Experiment gives Co (electrolytic, <0.01% impurities, 273.15 K) a heat capacity of 24 J/(mol K).

Experiment gives CoBr2 (298 K) a heat capacity of 80 J/(mol K).

Experiment gives UN (298 K) a heat capacity of 48 J/(mol K).

Experiments find that BN (β, cubic) has a heat capacity of 17 J/(mol K).